Experimental results

formula	bond length (measured) [Å]
K2Re2Cl8(H2O)2 (for Re-Re)	2.241
C (P63/mmc, graphite, within the layer, for C-C, in the basal plane)	1.42
EuB6 (Pm-3m, powder, CaB6 type, for B-B)	1.71
PtO2 (shorter of two Pt-O distances, 2 neighbours, for Pt-O)	1.98